Reported measurements

By experiment, one obtains for Fe0.51Ni0.49 (50% Ni by weight) a saturation magnetisation of 1.6 T.
Measurements on Co75Si15B10 (amorphous) yield a saturation magnetisation of 0.7 T.
Measurements on FePd (L1_0, 298 K) yield a saturation magnetisation of 1.382 T.
Measurements on MnFe2O4 (Fd-3m, spinel, 290 K) yield a saturation magnetisation of 0.515 T.